Reported measurements

## Mo0.6Ru0.4 (P42/mnm, D8b)
Measured results
unit cell: a = 9.55 Å, c = 4.95 Å

## CeIr4P9Ge3 (Im-3, filled skutterudite)
Measured results
unit cell: a = 8.186 Å

## Mg(B0.9836C0.0164)2 (polycrystal, stearic acid doped tape, C content estimated from a axis, minor MgO)
Measured results
unit cell: a = 3.077 Å, c = 3.531 Å

## GdBa2Cu3O7 (orthorhombic 123)
Measured results
unit cell: a = 3.845 Å

## Au2AlHf3 (Fd-3m, powder, Ti2Ni type, alloy almost single phase)
Measured results
unit cell: a = 12.09 Å

## MgAl2O4 (calcium ferrite-type)
Measured results
unit cell: a = 9.95 Å, b = 8.647 Å, c = 2.79 Å

## NH4FeBP2O8(OH) (monoclinic)
Measured results
unit cell: a = 9.37 Å

## Ba2ZnFe18O30 (U-type hexagonal ferrite, along c)
Measured results
unit cell: c = 113.2 Å